{"formula": "TbCo2B2 (for Tb)", "source": "experimental", "ordered moment [μB]": 8.5}
{"formula": "NpNi2 (polycrystal, Laves phase, for Np, 5 K)", "source": "experimental", "ordered moment [μB]": 1.2}
{"formula": "Mn0.304Pd0.696 (long-period antiphase-domain superstructure, assuming zero Pd moment, for Mn, 77 K)", "source": "experimental", "ordered moment [μB]": 4.1}
{"formula": "UNiGa (P-62m, ZrNiAl type, for U, along c)", "source": "experimental", "ordered moment [μB]": 1.4}
{"formula": "DyVO3 (distorted perovskite, for V, 4.2 K)", "source": "experimental", "ordered moment [μB]": 1.2}
{"formula": "NdFeO3 (for Fe, 1.5 K)", "source": "experimental", "ordered moment [μB]": 4.24}
{"formula": "TiFe0.45Co0.55 (average on the (Fe,Co) sublattice, for Fe,Co)", "source": "experimental", "ordered moment [μB]": 0.15}
{"formula": "Y2Co14B (powder, approximate mean over all Co sites, for Co)", "source": "experimental", "ordered moment [μB]": 1.4}
{"formula": "HoN (Fm-3m, rock salt, for Ho)", "source": "experimental", "ordered moment [μB]": 8.9}
{"formula": "HoPd2Si2 (for Ho)", "source": "experimental", "ordered moment [μB]": 7.7}
{"formula": "FeRh (Pm-3m, CsCl type, ferromagnetic state above 320 K, near-equiatomic, for Fe)", "source": "experimental", "ordered moment [μB]": 3.17}
{"formula": "YFe2 (Fd-3m, MgCu2 type, for Fe)", "source": "experimental", "ordered moment [μB]": 1.77}
{"formula": "K2ReCl6 (for Re)", "source": "experimental", "ordered moment [μB]": 2.6}
{"formula": "UPt3 (preliminary, for U)", "source": "experimental", "ordered moment [μB]": 0.02}
{"formula": "KCuF3 (polytype d, for Cu)", "source": "experimental", "ordered moment [μB]": 0.48}
{"formula": "TbCo2B2C (for Tb, along a)", "source": "experimental", "ordered moment [μB]": 7.6}
{"formula": "PrBa2Cu3O6.93 (powder, saturation, for Pr)", "source": "experimental", "ordered moment [μB]": 0.79}
{"formula": "FeTa2O6 (P42/mnm, for Fe)", "source": "experimental", "ordered moment [μB]": 4.08}
{"formula": "Cr2WO6 (tetragonal, for Cr)", "source": "experimental", "ordered moment [μB]": 2.1}
{"formula": "USb (Fm-3m, for U, 4.2 K)", "source": "experimental", "ordered moment [μB]": 2.6}
{"formula": "Fe2(SO4)3 (monoclinic, for Fe)", "source": "experimental", "ordered moment [μB]": 4.52}
{"formula": "USb (for U, 4 K)", "source": "experimental", "ordered moment [μB]": 2.64}
{"formula": "CeCoGe3 (q1 = (0,0,1/2) component only, ground state, for Ce, along c)", "source": "experimental", "ordered moment [μB]": 0.5}
{"formula": "KCoF3 (for Co, 4.2 K)", "source": "experimental", "ordered moment [μB]": 3.3}
{"formula": "CaCu3Ti4O12 (Im-3, powder, perovskite-like, for Cu)", "source": "experimental", "ordered moment [μB]": 1}
{"formula": "Tb2Sn2O7 (pyrochlore, long-range ordered component, saturated, for Tb)", "source": "experimental", "ordered moment [μB]": 5.9}
{"formula": "Y2Co14B (site 16k2, for Co)", "source": "experimental", "ordered moment [μB]": 1.36}
{"formula": "Ni3Mn (Pm-3m, Cu3Au type, ordered, for Ni, 298 K)", "source": "experimental", "ordered moment [μB]": 0.3}
{"formula": "Fe2.625Cr0.375Al0.5Si0.5 (Fm-3m, powder, DO3, Fe on (A,C) sites, nominal composition, for Fe, 10 K)", "source": "experimental", "ordered moment [μB]": 1.36}
{"formula": "MnS (β, for Mn, 4.7 K)", "source": "experimental", "ordered moment [μB]": 5}
{"formula": "BiMnO3 (powder, monoclinically distorted perovskite, low temperature, for Mn, along [010])", "source": "experimental", "ordered moment [μB]": 3.2}
{"formula": "CuSO4 (CuSO4 type, for Cu)", "source": "experimental", "ordered moment [μB]": 0.8}